{"formula": "Ca(H2PO4)2 (P-1, at 610 nm, triclinic, middle principal value)", "source": "experimental", "refractive index": 1.572}
{"formula": "Cs2(UO2)Cl4 (at 589 nm, least principal value)", "source": "experimental", "refractive index": 1.614}
{"formula": "CaCO3 (R-3c, at 589 nm, calcite, mean of ordinary and extraordinary indices)", "source": "experimental", "refractive index": 1.601}
{"formula": "K2Pt(NO2)3Br3 (isomer with all NO2 trans to Br, greatest principal value)", "source": "experimental", "refractive index": 1.916}
{"formula": "Ca2MgSi2O7 (at 589 nm, akermanite, single value)", "source": "experimental", "refractive index": 1.65}
{"formula": "Al2O3 (at 694.3 nm, ruby, Cr3+ doped, along c)", "source": "experimental", "refractive index": 1.755}
{"formula": "GaAs (at 3390 nm)", "source": "experimental", "refractive index": 3.3}
{"formula": "GaN (at 546.1 nm)", "source": "experimental", "refractive index": 2.397}
{"formula": "LiInS2 (at 1600 nm, along b)", "source": "experimental", "refractive index": 2.1115}
{"formula": "Ca0.85Na0.15Al1.85Si2.15O8 (at 589 nm, bytownite, triclinic, least principal value)", "source": "experimental", "refractive index": 1.568}
{"formula": "CaF2 (at 2200 nm)", "source": "experimental", "refractive index": 1.42}
{"formula": "Ca6Al2(SO4)3(OH)12(H2O)24 (P63/mmc, at 589 nm, ettringite, along c)", "source": "experimental", "refractive index": 1.47}
{"formula": "SiO2 (amorphous, silica glass, average index)", "source": "experimental", "refractive index": 1.458}
{"formula": "ZnTe (at 690 nm, cubic, point group -43m)", "source": "experimental", "refractive index": 2.93}
{"formula": "Al2SiO4F2 (at 589 nm, topaz, natural crystal, about 4% of F replaced by OH, least principal value, 298 K)", "source": "experimental", "refractive index": 1.6143}
{"formula": "CaCO3 (Pnma, at 589 nm, aragonite, mean of principal indices)", "source": "experimental", "refractive index": 1.632}